Ce by measurement -> Vickers hardness 24 kgf/mm²
Ag2AsS2 (P2/c, dervillite, 100 g load) by measurement -> Vickers hardness 20 kgf/mm²
Ir (99.93% Ir, vacuum annealed 1.5 h at 2000 C, 293 K) by measurement -> Vickers hardness 179 kgf/mm²
Cr (film, evaporated at 600 nm/min, substrate 50 C) by measurement -> Vickers hardness 1250 kgf/mm²
ZnMn3O7(H2O)3 (chalcophanite, natural mineral, mean, perpendicular to cleavage) by measurement -> Vickers hardness 81 kgf/mm²
Mo2C by measurement -> Vickers hardness 1480 kgf/mm²
TiO2 (ceramic, sintered, approximate) by measurement -> Vickers hardness 700 kgf/mm²
AgCuS (stromeyerite) by measurement -> Vickers hardness 41 kgf/mm²